Laboratory data

ScCl3 | measured | formation enthalpy -919 kJ/mol
Bi2O3 (298 K) | measured | formation enthalpy -577 kJ/mol